Measured properties

- Ag (81 K): resistivity (experimental) 0.32 μΩ cm
- Al (technically pure, 293 K): resistivity (experimental) 2.857 μΩ cm
- Ta (3223 K): resistivity (experimental) 108 μΩ cm
- Fe (100 K): resistivity (experimental) 1.2 μΩ cm
- NbO (NaCl type, 300 K): resistivity (experimental) 13 μΩ cm
- W (298 K): resistivity (experimental) 5.7 μΩ cm
- Ni (293 K): resistivity (experimental) 6.97 μΩ cm
- Ni3Al (polycrystal, annealed, residual resistivity 2.44 uohm cm, 300 K): resistivity (experimental) 33.1 μΩ cm
- Fe0.942Si0.058 (3 wt% Si, grain-oriented sheet): resistivity (experimental) 40 μΩ cm
- Al0.996Si0.004 (polycrystal, solid solution, solution treated at 500 C and water quenched, 293 K): resistivity (experimental) 2.81 μΩ cm
- PtCo (commercial permanent magnet): resistivity (experimental) 28 μΩ cm
- Co89Fe9B2 (Fm-3m, film, fcc, electroless fine-grained film): resistivity (experimental) 30 μΩ cm
- Cu (ETP copper, annealed, 300 K): resistivity (experimental) 1.71 μΩ cm
- Be (polycrystal, hexagonal, 273 K): resistivity (experimental) 2.78 μΩ cm
- Rb (Im-3m, bcc, 273 K): resistivity (experimental) 11.54 μΩ cm
- CoSi2 (film, epitaxial layer about 20 nm thick on Si(100), 298 K): resistivity (experimental) 14 μΩ cm
- C8Rb (stage 1, in the basal plane, 300 K): resistivity (experimental) 10 μΩ cm
- Cu (fcc, conductivity, 293 K): resistivity (experimental) 1.68 μΩ cm
- Pb2Ru2O6.5 (ceramic, pyrochlore, sintered sample, 298 K): resistivity (experimental) 300 μΩ cm
- YBa2Cu3O7 (film, 1000 A film on LaAlO3, Tc 90.1 K, in the basal plane, 295 K): resistivity (experimental) 264 μΩ cm
- Cu0.925Au0.075 (350 K): resistivity (experimental) 5.65 μΩ cm
- Ni2Si (δ): resistivity (experimental) 22 μΩ cm
- Ce (β, hexagonal, 290 to 300 K): resistivity (experimental) 82.8 μΩ cm
- Co (hexagonal): resistivity (experimental) 5.599 μΩ cm